compound, source, unit cell
FeO(OH) (α), lab-measured, "a = 4.6 Å, b = 9.94 Å, c = 3 Å"
"ZnCl2 (P42/nmc, γ)", lab-measured, "a = 3.7 Å, c = 10.67 Å"
NiTe (NiAs type), lab-measured, "a = 3.98 Å, c = 5.38 Å"
"RbSrNb2O6F (P4/mmm, Dion-Jacobson)", lab-measured, "a = 3.85 Å, c = 11.284 Å"
"Ca10B2Si8O29(H2O)12.5 (oyelite, orthorhombic)", lab-measured, "a = 11.25 Å, b = 7.25 Å, c = 20.46 Å"
"Mg4CuAl6 (cubic bcc, cell of 161 atoms)", lab-measured, a = 14.25 Å
"CdTe (film, evaporated film)", lab-measured, a = 6.48 Å
"Nd5Fe2B6 (R-3m, 298 K)", lab-measured, c = 24.272 Å
LiCN (orthorhombic), lab-measured, "a = 6.52 Å, b = 8.73 Å, c = 3.73 Å"
"FeS (P-62c, troilite, 300 K)", lab-measured, "a = 5.96 Å, c = 11.74 Å"
Sn7S2Br10 (hexagonal), lab-measured, c = 4.4 Å
"Cs2TlMoF6 (Fm-3m, powder, elpasolite)", lab-measured, a = 9.39 Å